Cu2HgSiTe4 (tetragonal, congruent) by measurement -> melting point 625 °C
Rb2BaBr4 by measurement -> melting point 610 °C